Calcium indium sulfide is characterized by a band gap of approximately 1.98 eV.

In₂Se₃ (R3m) is a semiconductor whose band gap is 1.35 eV.

How wide is the band gap in Cd(InTe₂)₂? It's 1.15 eV.

Indium oxide (In₂O₃) (Eg = 2.8 eV) is a semiconductor.